Experimental results

| composition | defect level above the valence band [meV], experimental |
|---|---|
| ZnTe (acceptor, for Cu) | 148 |
| Ge (shallow acceptor, p-type, for In) | 11.7 |
| GaP (acceptor, Ga site, for Cd) | 96.5 |
| GaAs (acceptor, for Ge, 5 K) | 40.4 |
| GaN (acceptor, -/0 transition level, Ga site, for Mg) | 223 |
| Ge (substitutional Cu acceptor, -/2- transition, enthalpy, for Cu) | 333 |
| CdTe (acceptor, A center, for Cd vacancy-F_Te complex) | 116 |
| ZnO (film, wurtzite, acceptor, at N concentration 2e18 cm-3, for N) | 266 |
| SiC (film, cubic, acceptor, optical binding energy, for Al) | 257 |
| CuInSe2 (acceptor, p-type, tentative assignment, for Cu vacancy) | 55 |
| AlN (acceptor, for Mg) | 530 |
| In0.53Ga0.47As (acceptor, for Fe) | 350 |